Task: give the experimental result for Ti4AlN3 (hexagonal, 1367 K).
Answer: unit cell a = 3.02 Å, c = 23.61 Å

Task: give the experimental result for Al2TiO5 (pseudobrookite, Cmcm setting, 293 K).
Answer: unit cell a = 3.59 Å, b = 9.42 Å, c = 9.63 Å

Q: What unit cell has been measured for NiSe1.30 (powder, monoclinic, distorted NiAs type, 293 K)?
A: a = 6.2 Å, b = 3.63 Å.

Task: give the experimental result for Li3N (C32 type (approximately)).
Answer: unit cell a = 3.66 Å, c = 3.88 Å

Q: What unit cell has been measured for Li6Gd(BO3)3?
A: a = 7.23 Å, b = 16.51 Å, c = 6.69 Å.

Task: give the experimental result for RbCl (Fm-3m, NaCl type (B1)).
Answer: unit cell a = 6.56 Å

Q: What unit cell has been measured for CuIn(Se0.5S0.5)2 (I-42d, chalcopyrite)?
A: a = 5.65 Å, c = 11.28 Å.

Q: What unit cell has been measured for Na2MgAlF7 (orthorhombic weberite)?
A: a = 7.05 Å, b = 9.97 Å, c = 7.29 Å.

Task: give the experimental result for Ca3(PO4)2 (whitlockite, natural crystal, minor Fe, Mg, Mn for Ca).
Answer: unit cell a = 10.34 Å, c = 37 Å

Task: give the experimental result for Ca5Pb3 (Pb3Ca5 type (hP48)).
Answer: unit cell a = 16.23 Å, c = 7.04 Å

Task: give the experimental result for PuTe (Fm-3m, NaCl type, 298 K).
Answer: unit cell a = 6.18 Å

Task: give the experimental result for Li0.6Mn0.4Br1.4 (powder, solid solution, hexagonal axes).
Answer: unit cell a = 3.89 Å, c = 19.06 Å